| composition | unit cell, lab-measured |
|---|---|
| ZnIn2S4 (film, one-packed polytype (I), hexagonal) | a = 3.85 Å, c = 12.34 Å |
| TiO2 (I41/amd, anatase) | a = 3.782 Å, c = 9.502 Å |
| NiMnSb (half-Heusler C1b) | a = 5.927 Å |
| FeAsS (arsenopyrite (E0_7)) | a = 9.6 Å, b = 5.7 Å, c = 6.4 Å |